Values from experiment

As measured, TiO2 (P42/mnm, rutile) is found to have a formation enthalpy of -220.1 kcal/mol.